Laboratory data

## Cs (bcc)
Lab-measured results
bulk modulus: 1.6 GPa

## Ir
Lab-measured results
bulk modulus: 362 GPa

## ThO2 (Fm-3m, fluorite, 298 K)
Lab-measured results
bulk modulus: 196 GPa

## Cr (Im-3m, bcc, extrapolated to 0 K, 0 K)
Lab-measured results
bulk modulus: 192 GPa

## Si (Fd-3m, diamond)
Lab-measured results
bulk modulus: 99.9 GPa

## SiO2 (α-quartz, adiabatic, Hill average from single-crystal elastic constants, 293 K)
Lab-measured results
bulk modulus: 37.7 GPa

## Ni3V2O8 (orthorhombic kagome staircase, third-order Birch-Murnaghan fit, 298 K)
Lab-measured results
bulk modulus: 139 GPa

## LiH (polycrystal, isothermal, 7Li isotope, Born-Mayer fit, 298 K)
Lab-measured results
bulk modulus: 34.8 GPa

## Co (298 K)
Lab-measured results
bulk modulus: 181.42 GPa

## V (cubic, from single-crystal elastic constants, 225 K)
Lab-measured results
bulk modulus: 155.7 GPa

## FeSO4(H2O)7 (Reuss value from measured single-crystal elastic constants, 298 K)
Lab-measured results
bulk modulus: 23.7 GPa

## NaBH4
Lab-measured results
bulk modulus: 15 GPa